Values from experiment

Experiments find that Ag (3d3/2, for Ag) has a core-level binding energy of 373.9 eV.

Experiment gives BaSO4 (4d5/2, for Ba) a core-level binding energy of 90 eV.

Experiments find that CdS (film, cubic, 2p, PEG-assisted nanocrystalline film, C 1s at 284.88 eV, for S) has a core-level binding energy of 160.89 eV.

Experiment gives Tl2O (5d5/2, C1s at 285.0 eV, for Tl) a core-level binding energy of 12.7 eV.

Experiments find that Ni64Zr36 (amorphous, 3d5/2, argon-ion cleaned surface, for Zr) has a core-level binding energy of 179.4 eV.

Experiment gives Ba0.9Mg0.1Mn0.7Cu0.3O3 (Cu 2p3/2, deconvoluted Cu(II) strong-interaction component, nominal composition, for Cu) a core-level binding energy of 933.1 eV.

Experiment gives Th (5p3/2, for Th) a core-level binding energy of 177.2 eV.

Experiment gives KI (3d3/2, for I) a core-level binding energy of 630.5 eV.

Experiment gives CsI (3d3/2, for Cs) a core-level binding energy of 740.1 eV.

Experiment gives PrH2.1 (5p3/2, for Pr) a core-level binding energy of 19 eV.

Experiment gives SrF2 (4p, relative to vacuum, charging corrected, for Sr) a core-level binding energy of 25 eV.

Experiment gives Yb (5p1/2, for Yb) a core-level binding energy of 30 eV.